Measurements on Nb yield an elastic constant C44 of 29 GPa.

Measurements on In (293 K) yield an elastic constant C44 of 6.55 GPa.

By experiment, one obtains for Co (hexagonal, 298 K) an elastic constant C44 of 76 GPa.

By experiment, one obtains for LiF (Fm-3m, B1, adiabatic, 298 K) an elastic constant C44 of 63.7 GPa.

Measurements on Pb3MgNb2O9 (298 K) yield an elastic constant C44 of 77 GPa.

Measurements on CaCO3 (R-3c, calcite, 423 K) yield an elastic constant C44 of 31.03 GPa.

Measurements on PbS (Fm-3m, galena, 298 K) yield an elastic constant C44 of 25 GPa.

By experiment, one obtains for HgTe (F-43m, zinc blende, 300 K) an elastic constant C44 of 21.1 GPa.

Measurements on NaBrO3 yield an elastic constant C44 of 15.05 GPa.

Measurements on KC8 (stage-1 graphite intercalation compound, 295 K) yield an elastic constant C44 of 2.82 GPa.

By experiment, one obtains for Mg1.82Fe0.18SiO4 (Fd-3m, ringwoodite, nominally dry) an elastic constant C44 of 130 GPa.

Measurements on NaCl (295 K) yield an elastic constant C44 of 13.3 GPa.

Measurements on Te yield an elastic constant C44 of 31.8 GPa.

Measurements on Zn (adiabatic, 298 K) yield an elastic constant C44 of 38.3 GPa.

Measurements on Dy (hexagonal, 4.2 K) yield an elastic constant C44 of 27 GPa.

Measurements on Si yield an elastic constant C44 of 83.1 GPa.

Measurements on NdB6 (200 K) yield an elastic constant C44 of 59 GPa.

Measurements on TlBr (450 K) yield an elastic constant C44 of 6.1 GPa.

Measurements on (Fe0.76Mg0.21Ca0.03)3Al2Si3O12 (garnet) yield an elastic constant C44 of 92.7 GPa.

Measurements on Bi12GeO20 yield an elastic constant C44 of 26.9 GPa.

Measurements on Fe2O3 (R-3c, haematite) yield an elastic constant C44 of 85.3 GPa.

Measurements on Fe yield an elastic constant C44 of 110 GPa.

By experiment, one obtains for Pb (298 K) an elastic constant C44 of 14.8 GPa.

Measurements on SiO2 (β-quartz, 850 K) yield an elastic constant C44 of 36 GPa.